Reported measurements

Researchers measured NaBrO3 (at 672 nm, cubic) and found that its refractive index is 1.6117. Researchers measured As2S3 (amorphous, at 3000 nm) and found that its refractive index is 2.4168. When PbWO4 (at 589 nm, tetragonal, middle principal value) is measured, the refractive index is 2.27. Researchers measured Mg5Fe(PO4)4(H2O)16 (at 589 nm, greatest principal value) and found that its refractive index is 1.582. Researchers measured K4Ce(SO4)4(H2O)2 (at 589 nm, greatest principal value) and found that its refractive index is 1.594. When GaAs (infrared) is measured, the refractive index is 3.4. Researchers measured GaAs (F-43m, at 1310 nm, zincblende) and found that its refractive index is 3.41. Researchers measured AlAs (at photon energy near the band gap, 300 K) and found that its refractive index is 3.178. Researchers measured SrF2 (at 200 nm) and found that its refractive index is 1.5. When BaCl2(H2O)2 (at 589 nm, least principal value) is measured, the refractive index is 1.635. Researchers measured ZnSe (approximate) and found that its refractive index is 2.4. When PbO (Pbcm, at 589 nm, massicot, greatest principal value) is measured, the refractive index is 2.71. When CaMg(PO4)F (C2/c, at 589 nm, isokite, middle principal value) is measured, the refractive index is 1.595. Researchers measured MgF2 (visible spectrum) and found that its refractive index is 1.38. Researchers measured Mo (at 561 nm, bulk sample) and found that its refractive index is 3.43. When Ca7(PO4)2(SiO4)2 (at 589 nm, nagelschmidtite, least principal value) is measured, the refractive index is 1.67.